Reported measurements

Task: give the experimental result for Au (film, at 2.362 nm).
Answer: extinction coefficient 0.00376